Measured properties

[lab-measured] Tb0.2Y0.8Ni2B2C (for Tb, in the basal plane): effective paramagnetic moment = 9.75 μB
[lab-measured] Tm (metal, paramagnetic state, for Tm): effective paramagnetic moment = 7.6 μB
[lab-measured] K2Cu(SO4)2(H2O)6 (average over directions, for Cu, 1 to 335 K): effective paramagnetic moment = 1.93 μB
[lab-measured] Al65Cu20Fe15 (icosahedral quasicrystal, rapidly quenched, from low-temperature Curie-like behaviour, for Fe): effective paramagnetic moment = 0.32 μB